Researchers measured LiNbO3 and found that its piezoelectric coefficient d31 is -1.32 pC/N. Researchers measured PbZr0.384Ti0.416Zn0.0417Mn0.025Nb0.1333O3 (ceramic, perovskite, magnitude, sign not given; poled ceramic, 298 K) and found that its piezoelectric coefficient d31 is 140 pC/N. When BeO (P63mc, wurtzite) is measured, the piezoelectric coefficient d31 is -0.12 pC/N. When BaTiO3 (tetragonal, effective, [111]-poled multidomain, 40 um domains, along [111], 298 K) is measured, the piezoelectric coefficient d31 is -97.8 pC/N. When BaTiO3 (tetragonal, [111]-poled multidomain, 15 um domains, along [111], 298 K) is measured, the piezoelectric coefficient d31 is -112.5 pC/N. When BeO is measured, the piezoelectric coefficient d31 is -0.12 pC/N. When AlN (hexagonal (6mm)) is measured, the piezoelectric coefficient d31 is -2 pC/N. Researchers measured Pb0.85Sr0.15Zr0.53Ti0.47O3 (ceramic, poled) and found that its piezoelectric coefficient d31 is -97 pC/N. Researchers measured Pb0.80Ca0.20TiO3 (ceramic, poled, 298 K) and found that its piezoelectric coefficient d31 is -1.33 pC/N. Researchers measured BaTiO3 (tetragonal) and found that its piezoelectric coefficient d31 is -33.4 pC/N. When BaTiO3 (tetragonal, [111]-poled multidomain, 6.5 um domains, along [111], 298 K) is measured, the piezoelectric coefficient d31 is -180.1 pC/N. When AlN (P63mc, film, wurtzite, epitaxial, dc magnetron sputtered on (0001) Al2O3) is measured, the piezoelectric coefficient d31 is -2.65 pC/N. Researchers measured Ba(Ti0.95Zr0.05)O3 (ceramic) and found that its piezoelectric coefficient d31 is -60 pC/N. Researchers measured K0.95Li0.05Ta0.61Nb0.39O3 (tetragonal perovskite, near the cubic-tetragonal phase boundary) and found that its piezoelectric coefficient d31 is -183.1 pC/N. Researchers measured BaTiO3 (ceramic, poled ceramic, printed as magnitude, 298 K) and found that its piezoelectric coefficient d31 is -78 pC/N. Researchers measured BaTiO3 (film, poled 10 um film clamped on zirconia, annealed 1200 C, grain size 1.4 um) and found that its piezoelectric coefficient d31 is -70 pC/N. Researchers measured Bi0.42Pb0.58Sc0.42Ti0.58O3 (rhombohedral perovskite, 623 K) and found that its piezoelectric coefficient d31 is -1500 pC/N. Researchers measured BaTiO3 (ceramic, 243 K) and found that its piezoelectric coefficient d31 is -60 pC/N. Researchers measured BaTiO3 (ceramic, poled, magnitude only, 300 K) and found that its piezoelectric coefficient d31 is 78 pC/N. Researchers measured BaTiO3 (tetragonal, effective, [111]-poled multidomain, 20 um domains, along [111], 298 K) and found that its piezoelectric coefficient d31 is -102.7 pC/N. Researchers measured PbNi0.1667Nb0.3333Ti0.35Zr0.15O3 (ceramic, converse effect at 1 kV/mm, printed as magnitude) and found that its piezoelectric coefficient d31 is -500 pC/N. Researchers measured (Pb0.94Sr0.06)(Ti0.47Zr0.53)O3 (ceramic, poled) and found that its piezoelectric coefficient d31 is -123 pC/N. Researchers measured PbZr0.52Ti0.48O3 (film, composition only near morphotropic boundary, solution deposited, poled 200 kV/cm for 21 h) and found that its piezoelectric coefficient d31 is -77 pC/N. Researchers measured CdS and found that its piezoelectric coefficient d31 is -5.2 pC/N.